Q: What elastic constant C44 has been measured for Cu (average of literature values, 298 K)?
A: 75 GPa.

Q: What elastic constant C44 has been measured for H2O (P63/mmc, ice Ih, adiabatic, 257 K)?
A: 3 GPa.